As measured, InAs (at 451 nm, 300 K) is found to have a refractive index of 3.98. TiO2 (P42/mnm, at 589 nm, rutile, natural mineral, along c) was studied experimentally, and its refractive index equals 2.9. As measured, Ag4Fe(CN)6 is found to have a refractive index of 1.56. As measured, BeAl2O4 (at 589 nm, chrysoberyl, least principal value) is found to have a refractive index of 1.745. As measured, Al2SiO4F2 (at 589 nm, topaz, natural topaz from greisen, least principal value) is found to have a refractive index of 1.608. As measured, Ti (polycrystal, at 124 nm) is found to have a refractive index of 0.89. As measured, CaHAsO4 (at 589 nm, weilite) is found to have a refractive index of 1.688. MgF2 (at 1500 nm, Irtran 1 material) was studied experimentally, and its refractive index equals 1.3749. Zn2GeO4 (at 589 nm, hexagonal, along c) was studied experimentally, and its refractive index equals 1.802. NaK3FeCl6 (at 589 nm, greatest principal value) was studied experimentally, and its refractive index equals 1.5894. Rb2Mn2(SO4)3 (langbeinite, 450 to 650 nm) was studied experimentally, and its refractive index equals 1.6. As measured, Al2SiO5 (Pnma, at 589 nm, sillimanite, middle principal value) is found to have a refractive index of 1.662. Ba0.7Sr0.3TiO3 (film, at 400 nm, on MgO-buffered Si) was studied experimentally, and its refractive index equals 2.3917. As measured, Na2B4O7(H2O)10 (at 589 nm, borax, least principal value, 298 K) is found to have a refractive index of 1.447. As measured, Ca3Fe2(SiO4)3 (at 589 nm, garnet, demantoid) is found to have a refractive index of 1.89. As measured, Mg2SiO4 (at 589 nm, forsterite, middle principal value) is found to have a refractive index of 1.659. Na3AlF6 (cryolite, visible light) was studied experimentally, and its refractive index equals 1.349. As measured, Al2O3 is found to have a refractive index of 1.78. NaCa3(UO2)(CO3)3(SO4)F(H2O)4 (at 589 nm, dehydrated schröckingerite, dried 4 h at 75 C, greatest principal value) was studied experimentally, and its refractive index equals 1.582. As measured, Na3AlF6 (at 589 nm, cryolite, monoclinic, mean of the principal indices) is found to have a refractive index of 1.33. BaMgF4 (at 1060 nm, along b) was studied experimentally, and its refractive index equals 1.439. As measured, BaMgF4 (at 532 nm, middle principal value, 298 K) is found to have a refractive index of 1.4678. As measured, Cs2Mg(SO4)2(H2O)6 (at 656.3 nm, monoclinic Tutton's salt, least principal value) is found to have a refractive index of 1.4832. Tl2Mn(SO4)2(H2O)6 (at 589 nm, least principal value) was studied experimentally, and its refractive index equals 1.5861.